Measured properties

GdMn2O5 by measurement -> magnetic order antiferromagnetic
GdBa2Cu3O7 (Gd sublattice; oxygen content nominal) by measurement -> magnetic order antiferromagnetic
CuSeO4(H2O)5 (triclinic) by measurement -> magnetic order antiferromagnetic
HoAl (Pbcm) by measurement -> magnetic order ferrimagnetic
La0.33333Sr0.66667FeO3 (perovskite, charge-ordered state) by measurement -> magnetic order antiferromagnetic
CeAl2Ga2 (I4/mmm, ThCr2Si2 type) by measurement -> magnetic order antiferromagnetic
Mn (complex cubic) by measurement -> magnetic order antiferromagnetic
HoPdSn by measurement -> magnetic order antiferromagnetic
Fe2O3 (α, weak ferromagnetism between 265 and 950 K) by measurement -> magnetic order antiferromagnetic
YVO3 (perovskite, G-type, low-temperature phase) by measurement -> magnetic order antiferromagnetic
Mn5Ge3 by measurement -> magnetic order ferromagnetic
Pr2CuO4 (oxygen content 4-y) by measurement -> magnetic order antiferromagnetic
KMnF4(H2O) (linear chain, canted with weak ferromagnetic moment) by measurement -> magnetic order antiferromagnetic
Pd0.98Gd0.02 by measurement -> magnetic order ferromagnetic
UNiSn (powder, type-I, single k) by measurement -> magnetic order antiferromagnetic
TmRh4B4 (CeCo4B4 type) by measurement -> magnetic order antiferromagnetic
ZnCr2Se4 (spinel, helical spin structure) by measurement -> magnetic order antiferromagnetic
PrCu2Ge2 by measurement -> magnetic order antiferromagnetic
GdMn2Ge2 (I4/mmm, ThCr2Si2 type, collinear, below 95 K; antiferromagnetic from 95 to 363 K) by measurement -> magnetic order ferrimagnetic
Er0.187Ho0.813Rh4B4 by measurement -> magnetic order ferromagnetic
La0.7Sr0.3FeO3 (G-type) by measurement -> magnetic order antiferromagnetic
FeOOH (goethite, α, orthorhombic, weak parasitic ferromagnetism superimposed) by measurement -> magnetic order antiferromagnetic
TiBe1.84Cu0.16 by measurement -> magnetic order ferromagnetic
NiO (type-II structure) by measurement -> magnetic order antiferromagnetic